Laboratory data

GaSb (F-43m, zincblende, 300 K) by measurement -> hole mobility 850 cm²/(V s)
PbTe (298 K) by measurement -> hole mobility 300 cm²/(V s)
PtSb2 (Pa-3, pyrite, p-type, low carrier concentration, R_H = 150 cm3/As, Hall, 4.2 K) by measurement -> hole mobility 890 cm²/(V s)
SiC (P63mc, film, 4H, low-doped p-type epilayer, 298 K) by measurement -> hole mobility 120 cm²/(V s)
GaN (film, Mg-doped p-type, annealed at 850 C, Hall, 298 K) by measurement -> hole mobility 6.4 cm²/(V s)
Si (polycrystal, lattice scattering range, 298 K) by measurement -> hole mobility 100 cm²/(V s)
GaN (film, 3.9e+17 carriers per cm³, p-type, Mg-doped, MBE-grown, before annealing, Hall, 300 K) by measurement -> hole mobility 5.2 cm²/(V s)
SnO (film, p-type thin film, Hall) by measurement -> hole mobility 2.4 cm²/(V s)